Measured properties

Experiment gives Cu2O (cubic, 298 K) a band gap of 2.17 eV. Experiments find that In0.66Ga0.34As (intrinsic gap E0, relaxed, from lightly p-doped sample, lineshape fit with excitonic effects, spectral ellipsometry) has a band gap of 0.61 eV. Experiments find that GaAs (film, direct; epitaxial single crystal on (100) GaAs, n = 1e17-1e18 cm-3, electroreflectance, 300 K) has a band gap of 1.42 eV. Experiments find that KCl (Fm-3m, rocksalt) has a band gap of 8.4 eV. Experiment gives Al0.3Ga0.7As (direct) a band gap of 1.86 eV. Experiment gives Sr2Ta2O7 a band gap of 4.5 eV. Experiment gives LiInS2 (orthorhombic) a band gap of 3.57 eV. Experiments find that CdS (A valence band to conduction band, approximate, liquid He temperature, 4.2 K) has a band gap of 2.58 eV. Experiment gives SnSe2 (P-3m1, CdI2 type, indirect, optical absorption edge, 300 K) a band gap of 1.1 eV. Experiment gives Nb2O5 (orthorhombic) a band gap of 3.5 eV. Experiment gives SiO2 (quartz, indirect, 298 K) a band gap of 9.3 eV. Experiments find that RuS2 (Pa-3, pyrite, n-type) has a band gap of 1.25 eV. Experiments find that AgInS2 (chalcopyrite, direct, A transition, electroreflectance, 77 K) has a band gap of 1.9 eV. Experiments find that GaSb (298 K) has a band gap of 0.77 eV. Experiments find that MgCl2 has a band gap of 9.2 eV. Experiment gives CdGa2S4 (I-4, indirect, optical absorption) a band gap of 3.4 eV.